Experimental results

[lab-measured] Se (gray, 298 K): density = 4.8 g/cm³
[lab-measured] Cu (thermocouple wire, >99.5% Cu, 293 K): density = 8.9 g/cm³
[lab-measured] U2O5 (α, monoclinic): density = 10 g/cm³
[lab-measured] HgTl2SnSe4 (tetragonal, X-ray density): density = 7.8 g/cm³
[lab-measured] Na8Al6Si6O24Cl2 (sodalite): density = 2.3 g/cm³
[lab-measured] Cs (Im-3m, bcc): density = 2 g/cm³
[lab-measured] Cu3AsS4 (luzonite): density = 4.4 g/cm³
[lab-measured] AlOOH (Cmcm, boehmite, calculated from X-ray cell): density = 3.1 g/cm³
[lab-measured] NaBr (cubic, 298 K): density = 3.2 g/cm³
[lab-measured] KClO3 (273 K): density = 2.3 g/cm³
[lab-measured] ScAl2: density = 3 g/cm³
[lab-measured] Sb2Te3 (585 K): density = 6.3 g/cm³
[lab-measured] Cs2Pd(CN)4(H2O) (hexagonal): density = 3.1 g/cm³
[lab-measured] CaV2O2(PO4)2(H2O)5 (sincosite, approximate): density = 2.8 g/cm³
[lab-measured] Ca3SiO5 (P-1, T1 triclinic, X-ray density): density = 3.1 g/cm³
[lab-measured] PbCl(OH) (paralaurionite, 288 K): density = 6 g/cm³